Reported measurements

According to lab measurements, HgS (F-43m, β, zincblende) has a density of 7.65 g/cm³. In the laboratory, Mn0.4Fe1.6SiO4 (Pnma, olivine, printed as specific gravity) shows a density of 4.2 g/cm³.